compound & method & density [g/cm³] \\
\hline
BaTiO3 (P4mm, tetragonal) & experiment & 6.02 \\
Au (mineral gold) & experiment & 19.3 \\
PbCl2 (298 K) & experiment & 5.98 \\
HfGeSe (tetragonal, X-ray density from lattice parameters) & experiment & 9.8 \\
Np & experiment & 19.8 \\
Sr(IO3)2 (triclinic) & experiment & 5.05 \\
Bi & experiment & 9.75 \\
CaTiSiO5 (titanite, specific gravity, natural gem) & experiment & 3.53 \\
Cu2GeSe3 (tetragonal, 300 K) & experiment & 5.57 \\
Ce2Al0.5Si2.5O3.5N3.5 (tetragonal, calculated X-ray density) & experiment & 5.06 \\
KAlSi2O6 (leucite, tetragonal, approximate) & experiment & 2.47 \\
Ce2S3 (α (orthorhombic)) & experiment & 5.18 \\
FeP (orthorhombic) & experiment & 6.07 \\
LiNbO3 & experiment & 4.628 \\
Cu2S (Aem2, chalcocite, orthorhombic, calculated from the unit cell) & experiment & 5.77 \\
KAl3(SO4)2(OH)6 (R-3m, alunite) & experiment & 2.839 \\
TiF4 (298 K) & experiment & 2.8 \\
Cu(UO2)2(AsO4)2(H2O)8 (metazeunerite, water content given as 5-8 H2O) & experiment & 3.64 \\
Mo2C (β) & experiment & 9.18 \\
Mn & experiment & 7.37 \\
AsH3 (103 K) & experiment & 1.96 \\
Eu2O3 (cubic, theoretical density) & experiment & 7.3 \\
In2TiO5 (Pnma) & experiment & 6.25 \\
FeNi2 (awaruite, natural mineral, specific gravity, minor Co, S and SiO2) & experiment & 8.1 \\